Values from experiment

Al2O3 (ceramic) was studied experimentally, and its linear thermal expansion coefficient equals 9.2 10⁻⁶/K. BeO (ceramic, 1273 K) was studied experimentally, and its linear thermal expansion coefficient equals 8.9 10⁻⁶/K. Po (298 K) was studied experimentally, and its linear thermal expansion coefficient equals 20 10⁻⁶/K. As measured, Gd (average over axes, 1000 K) is found to have a linear thermal expansion coefficient of 12 10⁻⁶/K. Al2O3 (FP fibre, supplier's data) was studied experimentally, and its linear thermal expansion coefficient equals 8.5 10⁻⁶/K. LaCoO3 (approximate value, 1273 K) was studied experimentally, and its linear thermal expansion coefficient equals 21 10⁻⁶/K. As measured, ThO2 (ceramic, 293 to 1273 K) is found to have a linear thermal expansion coefficient of 9 10⁻⁶/K. KI (313 K) was studied experimentally, and its linear thermal expansion coefficient equals 43 10⁻⁶/K. As measured, Al2TiO5 (ceramic, polycrystalline average, 298 to 1473 K) is found to have a linear thermal expansion coefficient of 1 10⁻⁶/K. CuO (mean) was studied experimentally, and its linear thermal expansion coefficient equals 9.3 10⁻⁶/K. Be (mean over range, 298 to 573 K) was studied experimentally, and its linear thermal expansion coefficient equals 14 10⁻⁶/K. As measured, Cu3AsS4 (enargite) is found to have a linear thermal expansion coefficient of 3.2 10⁻⁶/K. As measured, Al2O3 (ceramic, 99.5% pure alumina, 313 to 673 K) is found to have a linear thermal expansion coefficient of 6.8 10⁻⁶/K. As measured, Ir (800 K) is found to have a linear thermal expansion coefficient of 8.1 10⁻⁶/K. As measured, AgGaS2 (in the basal plane, 298 to 523 K) is found to have a linear thermal expansion coefficient of 13 10⁻⁶/K. Cr7C3 (293 to 1073 K) was studied experimentally, and its linear thermal expansion coefficient equals 10 10⁻⁶/K.